Na4Mn5Si10O24(OH)6(H2O)6 (P31m, zakharovite, measured specific gravity) | lab-measured | density 2.58 g/cm³
Pd17Se15 (Pm-3m, X-ray density) | lab-measured | density 8.34 g/cm³
Pu2C3 (body-centered cubic, theoretical density) | lab-measured | density 12.7 g/cm³
Th (initial density of shock-test sample) | lab-measured | density 11.68 g/cm³
Bi2S3 (bismuthinite, given as specific gravity) | lab-measured | density 6.78 g/cm³
NiSbS (P213, ullmannite) | lab-measured | density 6.85 g/cm³
Sm (R-3m, trigonal) | lab-measured | density 7.53 g/cm³
Be3Al2Si6O18 (beryl, natural emerald, trace Cr, Emmaville Australia) | lab-measured | density 2.68 g/cm³
C (cliftonite (hexagonal)) | lab-measured | density 2.26 g/cm³
Ca10(SiO4)3(SO4)3(OH)2 (hydroxylellestadite, hexagonal, calculated from X-ray cell) | lab-measured | density 3 g/cm³
CaSO4 (anhydrite, specific gravity 60/60 F, 289 K) | lab-measured | density 2.96 g/cm³
RbYSiS4 (orthorhombic, calculated from X-ray cell) | lab-measured | density 3.111 g/cm³
Ca(OH)2 (P-3m1, portlandite, calculated from X-ray cell) | lab-measured | density 2.241 g/cm³
Cu0.7Zn0.3 (70/30 brass) | lab-measured | density 8.5 g/cm³
FeAs2 (loellingite) | lab-measured | density 7.4 g/cm³
Ga (orthorhombic, 298 K) | lab-measured | density 5.93 g/cm³